| formula | activation energy of diffusion [eV], experimental |
|---|---|
| Al (for H, 285 to 328 K) | 0.57263 |
| Si (for Sb) | 3.65 |
| KCl (anion diffusion via vacancy pairs only, from fit to tracer diffusion in divalent-doped crystals, for Cl) | 2.49 |
| Cd (volume diffusion, for Cd) | 0.801 |
| Fe (fcc, for Fe, 1373 to 1523 K) | 2.94 |
| SiO2 (amorphous, film, B2O3 or glass source, for B) | 3.4 |
| KCl (high-temperature region, BiCl3 surface source, attributed to Bi2+ by vacancies, for Bi) | 0.97 |
| Si (for He, 1243 to 1473 K) | 1.3 |
| Cu0.69Zn0.31 (for Cu, 873 to 1173 K) | 1.82 |
| Si (amorphous, film, a-Si:H, 19.5 at.% H, p-type, 1e-3 B2H6/SiH4 in gas, for H) | 1.14 |
| Tl (P63/mmc, hcp, for Au, along c) | 0.122 |
| Ag (dilute, for Cu, 983 to 1223 K) | 2 |
| Nb (for N) | 1.5134 |
| Si (n-type, for P) | 3.1 |
| Ge (for Ga, 973 to 1173 K) | 3.04 |
| VC0.87 (for V) | 4.1196 |
| Fe (Fm-3m, fcc, for C) | 1.428 |
| Si (neutral defect term only, for As) | 3.44 |
| KCl (from mobility, for Au) | 1.2926 |
| AgI (α, for Ag, 653 to 828 K) | 0.16 |
| Co (Fm-3m, polycrystal, fcc, for Co, 1377 to 1679 K) | 2.92 |
| Zr0.85Ca0.15O1.85 (for Zr) | 4.02 |
| Mg (P63/mmc, hcp, for Sn, 748 to 903 K) | 1.5535 |
| Fe (Im-3m, α, for Fe) | 2.4947 |